Values from experiment

Researchers measured C (Fd-3m, diamond) and found that its bulk plasmon energy is 34 eV.

Researchers measured Ni4Ti3 (R-3, precipitate in B2 NiTi matrix) and found that its bulk plasmon energy is 22 eV.

When Mg is measured, the bulk plasmon energy is 11 eV.

When NaBr (Fm-3m, NaCl structure) is measured, the bulk plasmon energy is 14 eV.

Researchers measured Ti0.84Al0.16 (P63/mmc, α (hcp)) and found that its bulk plasmon energy is 17 eV.

Researchers measured Rb (solid, approximate peak position, at finite momentum transfer (0.18-0.90 per angstrom)) and found that its bulk plasmon energy is 3.5 eV.

When GaSb is measured, the bulk plasmon energy is 13 eV.